According to lab measurements, Al0.9957Cu0.0043 (polycrystal, 350 K) has a resistivity of 3.38 μΩ cm.
According to lab measurements, Pd80Si20 (amorphous, metallic glass) has a resistivity of 102 μΩ cm.